{"formula": "Si3N4 (amorphous, film, microwave dielectric film)", "source": "measured", "static permittivity": 7.6}